Laboratory data

Experiment gives NH4NO3 (III) a unit cell of c = 7.162 Å.

Experiments find that Pb5Sb4S11 (α, monoclinic, mineral boulangerite) has a unit cell of a = 21.554 Å.

Experiment gives NbN (δ, cubic) a unit cell of a = 4.39 Å.

Experiments find that CeO2 (Fm-3m, cerianite (fluorite type), approximate value) has a unit cell of a = 5.42 Å.

Experiments find that Nd1.093Fe4B4 (Fe-B sublattice subcell of composite structure, 298 K) has a unit cell of c = 3.891 Å.

Experiment gives Ta2O5 (β, orthorhombic) a unit cell of a = 6.2 Å, b = 3.66 Å, c = 3.89 Å.

Experiments find that HIO3 has a unit cell of a = 5.538 Å, b = 5.888 Å, c = 7.733 Å.

Experiments find that Rb2ThF6 (P-62m, hexagonal) has a unit cell of a = 6.85 Å, c = 3.83 Å.

Experiments find that Be3Al2Si6O18 (beryl) has a unit cell of a = 9.188 Å, c = 9.189 Å.

Experiments find that Tb3Co3Ga (W3CoB3 type) has a unit cell of a = 4.109 Å, b = 10.07 Å, c = 13.07 Å.

Experiment gives Ti5Re4Au (Pm-3m, CsCl type) a unit cell of a = 3.113 Å.

Experiments find that VO2 (P42/mnm, rutile) has a unit cell of a = 4.549 Å.

Experiment gives MoO3 (orthorhombic) a unit cell of a = 3.96 Å, b = 13.86 Å, c = 3.7 Å.

Experiment gives NaHSO4(H2O) (matteuccite) a unit cell of a = 7.811 Å, b = 7.823 Å, c = 8.025 Å.

Experiments find that Ca5(PO4)3Cl (P63/m, chlorapatite, hexagonal) has a unit cell of a = 9.64 Å, c = 6.78 Å.

Experiments find that GaN (F-43m, zincblende) has a unit cell of a = 4.54 Å.

Experiments find that Ta5Si3 (P63/mcm, Mn5Si3 type, Nowotny phase) has a unit cell of a = 7.459 Å, c = 5.215 Å.

Experiments find that Mg17Sr2 (P63/mmc, hexagonal) has a unit cell of a = 10.5 Å, c = 10.3 Å.

Experiments find that CuYO2 (R-3m, delafossite) has a unit cell of a = 3.533 Å, c = 17.136 Å.

Experiments find that Pb2Cu3O2(NO3)2(SeO3)2 has a unit cell of a = 5.884 Å, b = 12.186 Å, c = 19.371 Å.

Experiment gives Ta3N5 a unit cell of a = 3.89 Å, b = 10.22 Å, c = 10.28 Å.

Experiment gives CdS (P63mc, greenockite (wurtzite)) a unit cell of a = 4.15 Å, c = 6.73 Å.

Experiments find that TlPbAs2SbS6 (jentschite, monoclinic) has a unit cell of b = 23.917 Å.

Experiment gives ZnMn3O7(H2O)3 (triclinic) a unit cell of a = 7.54 Å, b = 7.54 Å, c = 8.22 Å.

Experiment gives K2MnF6 (Fm-3m, cubic, K2PtCl6 type) a unit cell of a = 8.28 Å.

Experiment gives Cu4Ge3Se5 (fcc, 298 K) a unit cell of a = 5.53 Å.

Experiments find that NaBH4 (P-421c, powder, 10 K) has a unit cell of a = 4.332 Å, c = 5.869 Å.

Experiment gives PbFBr (P4/nmm, E0_1 type) a unit cell of a = 4.19 Å, c = 7.61 Å.

Experiment gives K3EuSi2O7 a unit cell of a = 9.956 Å, c = 14.455 Å.

Experiments find that CePO4 (monazite) has a unit cell of a = 6.76 Å, b = 7 Å, c = 6.44 Å.

Experiment gives Mg2SiO4 (forsterite) a unit cell of a = 4.75 Å, b = 10.2 Å, c = 5.96 Å.

Experiments find that Sc2PbSe4 (orthorhombic) has a unit cell of a = 12.203 Å, b = 3.906 Å, c = 14.28 Å.